Reported measurements

Fe0.615Al0.385 (B2) by measurement -> vacancy formation energy 91 kJ/mol
Au (polycrystal, wire, from slope of resistivity change, for Au) by measurement -> vacancy formation energy 92.5 kJ/mol
Cu2O (enthalpy, neutral vacancy, in equilibrium with O2 gas, for Cu, 1123 to 1373 K) by measurement -> vacancy formation energy 90.9 kJ/mol
Cu (approximate value, for Cu) by measurement -> vacancy formation energy 110 kJ/mol
Mg by measurement -> vacancy formation energy 85.8 kJ/mol
Kr (solid) by measurement -> vacancy formation energy 7.7 kJ/mol